Reported measurements

composition	Knoop hardness (experimental) [kgf/mm²]
SiC (alpha, 100 g load, parallel to c-axis, along c, 293 K)	2130
Ni (100 g load, mechanically polished)	116
MgAl2O4 (Fd-3m, spinel)	1140